C (amorphous, film, tetrahedral amorphous carbon (ta-C), for C-C) by measurement -> bond length 1.52 Å
Zr (hcp, for Zr-Zr, 298 K) by measurement -> bond length 3.2 Å
ZnS (zincblende or wurtzite form, not distinguished, for Zn-S) by measurement -> bond length 2.35 Å
CdSe (P63mc, wurtzite, single axial bond, for Cd-Se, along c) by measurement -> bond length 2.644 Å
Zn(H2O)6Zn3(Re6Se8(CN)6)2(H2O)18 (mean distance, for Zn-O) by measurement -> bond length 2.126 Å
BaSe (Fm-3m, NaCl type, for Ba-Se) by measurement -> bond length 3.31 Å
Mg2SiO4 (Pnma, forsterite, mean of M2 octahedron, for Mg-O) by measurement -> bond length 2.126 Å
CdTe (F-43m, zincblende, for Cd-Te) by measurement -> bond length 2.81 Å
In2MgS4 (spinel, for In-S) by measurement -> bond length 2.59 Å
IrSb2 (P21/c, arsenopyrite type, anion-anion bond, for Sb-Sb, 298 K) by measurement -> bond length 2.81 Å
Sb2O3 (cubic (senarmontite), for Sb-O) by measurement -> bond length 1.98 Å
Fe(OH)2 (mean metal-oxygen distance in coordination shell, for Fe-O) by measurement -> bond length 2.11 Å